{"formula": "InSb (F-43m, zincblende, atomization enthalpy from thermochemical data, 298 K)", "source": "lab-measured", "cohesive energy [kJ/mol]": 538}
{"formula": "Sr (sublimation enthalpy at 298 K, 298 K)", "source": "lab-measured", "cohesive energy [kJ/mol]": 164.1}